Reported measurements

[experimental] MnV0.02CoGe0.99 (P63/mmc, polycrystal, Ni2In type, 298 K): unit cell = a = 4.08 Å, c = 5.311 Å
[experimental] FeS2 (cubic): unit cell = a = 5.405 Å
[experimental] NaClO3 (NaCl type (radical centres)): unit cell = a = 6.55 Å
[experimental] GdFe2Ge2 (I4/mmm, powder, ThCr2Si2 type): unit cell = a = 3.986 Å
[experimental] RuO2 (P42/mnm, rutile): unit cell = a = 4.51 Å, c = 3.11 Å
[experimental] Se3S5 (gamma-sulfur type, monoclinic, approximate composition): unit cell = a = 8.564 Å, b = 13.354 Å, c = 9.368 Å
[experimental] SnMo6S8: unit cell = a = 9.19 Å, c = 11.34 Å
[experimental] In2Te3 (α, sphalerite): unit cell = a = 18.49 Å
[experimental] Pb10(PO4)6(OH)2 (P63/m, apatite): unit cell = c = 7.426 Å
[experimental] U (β, 942 K): unit cell = a = 10.759 Å, c = 5.656 Å
[experimental] K (cI2, 298 K): unit cell = a = 5.321 Å
[experimental] Cu2Ge0.5Sn0.5Se3 (cubic): unit cell = a = 5.61 Å
[experimental] TaSe2 (P63/mmc, 2Ha-NbS2 type): unit cell = a = 3.437 Å
[experimental] LaAlO3 (trigonal perovskite): unit cell = a = 5.365 Å, c = 13.112 Å
[experimental] MnGa (P4/mmm, L1_0): unit cell = a = 3.88 Å, c = 3.64 Å
[experimental] TiC (fcc): unit cell = a = 4.322 Å